As measured, SiO2 (quartz, rotated AT-cut plate axes, not standard crystal axes) is found to have a piezoelectric coefficient e11 of 0.171 C/m².
La3Ga5SiO14 (P321, langasite) was studied experimentally, and its piezoelectric coefficient e11 equals -0.351 C/m².